Reported measurements

Cu2O (291 K) by measurement -> heat capacity 66 J/(mol K)